What is the band gap of V3Ge? It has none, as it is a metal. Take the band gap of VI3 to be around 0.7 eV.